Measured properties

compound, source, isomer shift [mm/s]
"Fe2O3 (maghemite, relative to alpha-Fe, for Fe, 297 K)", experimental, 0.3
"FeN0.111 (austenite (fcc), vs α-Fe at RT; Fe with no N in first or second shell; ordered-structure fit, for Fe)", experimental, -0.11